| compound | unit cell, lab-measured |
|---|---|
| Zn0.6Cu0.4Cr0.5Gd0.06Fe1.44O4 (Fd-3m, powder, cubic spinel) | a = 8.397 Å |
| CaFeSiO4 (olivine, Pbnm setting, 298 K) | a = 4.886 Å, b = 11.146 Å, c = 6.434 Å |